Values from experiment

## Te (film, approximate, at midpoint of transparency range)
Measured results
refractive index: 4.8